Laboratory data

By experiment, one obtains for Fe (Im-3m, bcc (α), for Fe, 4 K) a hyperfine field of 33.8 T. Measurements on Fe3O4 (Fd-3m, inverse spinel, tetrahedral A site, for Fe) yield a hyperfine field of 50.8 T. By experiment, one obtains for Np3S5 (site II, for Np, 4.2 K) a hyperfine field of 260 T. Measurements on Fe3O4 (powder, magnetite, sextet 2, natural mineral in ore, for Fe, 298 K) yield a hyperfine field of 48.1 T. By experiment, one obtains for Fe3O4 (magnetite, inverse spinel, octahedral B site, for Fe, 298 K) a hyperfine field of 46 T. Measurements on YFe11Ti (I4/mmm, ThMn12 type, 8j site, for Fe, 80 K) yield a hyperfine field of 27.3 T. Measurements on Fe81Ga19 (D03, mean field, D03 A-site (four Fe and four Ga neighbours), for Fe, 298 K) yield a hyperfine field of 20.7 T. By experiment, one obtains for Fe2O3 (powder, maghemite, octahedral B site Fe3+; natural sample, for Fe, 80 K) a hyperfine field of 51.82 T. By experiment, one obtains for YFe0.25Cr0.75O3 (powder, orthorhombic perovskite, octahedral site, sextet with 23% area, for Fe, 77 K) a hyperfine field of 45 T. Measurements on BaFe11MnO19 (hexaferrite, 4f2 site, for Fe, 80 K) yield a hyperfine field of 53.6 T. Measurements on Fe (dilute impurity in iron host, for Sc) yield a hyperfine field of 13.2 T. Measurements on Li0.61Ti0.29Fe2.07O4 (powder, spinel, octahedral B site, for Fe, 77 K) yield a hyperfine field of 53.2 T.